Measured properties

Researchers measured Ca2SiS4 (orthorhombic) and found that its unit cell is a = 13.46 Å.

When Pr2Hf3(MoO4)9 is measured, the unit cell is a = 9.8 Å, c = 58.709 Å.

Researchers measured LaAlO3 (rhombohedral perovskite, pseudocubic cell) and found that its unit cell is a = 3.791 Å.

When AgGaP2O7 (NaFeP2O7 (II) type) is measured, the unit cell is a = 7.299 Å, b = 7.921 Å, c = 9.458 Å.

Researchers measured SO2(NHAg)2 and found that its unit cell is a = 7.661 Å, b = 5.719 Å, c = 10.464 Å.

Researchers measured Cr2MnO4 (spinel) and found that its unit cell is a = 8.453 Å.

When Cs2Hg6S7 (tetragonal) is measured, the unit cell is a = 13.958 Å, c = 4.159 Å.

When Cu2CdSiS4 (orthorhombic, low-temperature modification) is measured, the unit cell is c = 6.251 Å.

Researchers measured Tl2Ba2CuO6 (I4/mmm, Tl2201) and found that its unit cell is a = 3.863 Å.

Researchers measured ZnSe (cubic) and found that its unit cell is a = 5.67 Å.

When UGeSe (tetragonal) is measured, the unit cell is c = 16.969 Å.

Researchers measured DyCr2Al20 (Fd-3m, CeCr2Al20 type) and found that its unit cell is a = 14.39 Å.

When CsCl0.8Br0.2 (Pm-3m, CsCl type, 298 K) is measured, the unit cell is a = 4.155 Å.

When C (graphite) is measured, the unit cell is a = 2.5 Å, c = 6.7 Å.

When BaCO3 (witherite) is measured, the unit cell is b = 8.904 Å, c = 5.314 Å.

Researchers measured Ni49.2Mn29.6Ga21.2 (10M martensite (five-layer modulated)) and found that its unit cell is a = 5.94 Å, b = 5.94 Å, c = 5.59 Å.

Researchers measured Mo13Ge23 (P-4n2, modified TiSi2 type) and found that its unit cell is a = 5.99 Å, c = 63.54 Å.

When GaN (P63mc, wurtzite, unstrained) is measured, the unit cell is a = 3.189 Å, c = 5.185 Å.

Researchers measured NaAlSi5O12(H2O)3 (mordenite) and found that its unit cell is a = 18.13 Å, b = 20.49 Å, c = 7.52 Å.

Researchers measured KSm2(NH2)7 and found that its unit cell is a = 6.654 Å, b = 10.06 Å, c = 15.66 Å.

Researchers measured YNi2B2C (I4/mmm, 300 K) and found that its unit cell is a = 3.529 Å, c = 10.538 Å.

Researchers measured Mg(NH2BH3)2(NH3) (monoclinic) and found that its unit cell is a = 8.882 Å, b = 8.947 Å, c = 8.07 Å.

When Fe2O3 (γ, spinel-like) is measured, the unit cell is a = 8.34 Å.

When GaP is measured, the unit cell is a = 5.46 Å.